Experimental results

In the laboratory, HgTe (F-43m, zincblende) shows an electron mass of 0.029 m_e.

According to lab measurements, Hg0.8025Cd0.1975Te (3.1e+15 carriers per cm³, n-type, degenerate, at the Fermi level, 4.2 K) has an electron mass of 0.00755 m_e.